Experimental results

Task: give the experimental result for GaSb (I41/amd, A5, high-pressure phase, 120 kbar, 77 K, annealed).
Answer: superconducting temperature 4.2 K

Q: What superconducting temperature has been measured for YBa2Cu3O7 (film, 123, zero resistance, CVD at 900 C on SrTiO3, vapour Ba/Y 2.01, Cu/Y 1.62)?
A: 88 K.

Task: give the experimental result for Y0.9Pr0.1Ba2Cu3O7 (Pmmm, polycrystal, resistive onset, oxygen content 7-δ).
Answer: superconducting temperature 81 K

Task: give the experimental result for Nb3Pt (Pm-3n, A15, order parameter 0.94, quenched from 1800 °C).
Answer: superconducting temperature 8.7 K

Task: give the experimental result for Rh17S15 (cubic).
Answer: superconducting temperature 5.8 K

Q: What superconducting temperature has been measured for NdMo6S8 (Chevrel phase)?
A: 3.6 K.

Q: What superconducting temperature has been measured for SmO0.8F0.2FeAs (polycrystal)?
A: 52 K.

Task: give the experimental result for NbB2 (conflicting reports).
Answer: superconducting temperature 0.62 K

Q: What superconducting temperature has been measured for Nb0.925Co0.075?
A: 6.2 K.

Q: What superconducting temperature has been measured for Hg0.8Ti0.2Ba2CaCu2O6.2 (1212, midpoint, as-synthesised)?
A: 123 K.

Task: give the experimental result for Ir3La7.
Answer: superconducting temperature 2.2 K

Task: give the experimental result for MgB2 (film, 100 nm film on sapphire).
Answer: superconducting temperature 36 K

Q: What superconducting temperature has been measured for ZrRe2?
A: 6.8 K.

Task: give the experimental result for Bi2Sr2CaCu2O8.08 (ceramic, Bi-2212).
Answer: superconducting temperature 82 K

Q: What superconducting temperature has been measured for Nd1.85Ce0.15CuO4?
A: 21 K.

Task: give the experimental result for Bi2Sr2Ca4Cu5O14 (film, Bi-2245, zero resistance).
Answer: superconducting temperature 26 K

Q: What superconducting temperature has been measured for Sc0.111Cr0.224Nb0.335Hf0.11Zr0.11Ti0.11 (Im-3m, bcc)?
A: 5.6 K.

Q: What superconducting temperature has been measured for Eu0.6Sn0.4Mo6S8Br0.1 (Chevrel)?
A: 7.8 K.

Q: What superconducting temperature has been measured for Cd?
A: 0.55 K.

Task: give the experimental result for Nb3Ge (Pm-3n, film, A-15, highest value, electron-beam co-evaporated on hot sapphire).
Answer: superconducting temperature 22 K

Q: What superconducting temperature has been measured for Nb3Ge?
A: 23 K.

Task: give the experimental result for HgBa2Ca3Cu4O10 (maximum Tc, with excess oxygen x).
Answer: superconducting temperature 125 K

Q: What superconducting temperature has been measured for Sc3CoC4?
A: 4.5 K.

Task: give the experimental result for YBa2Cu3O7.04 (ceramic, orthorhombic).
Answer: superconducting temperature 90 K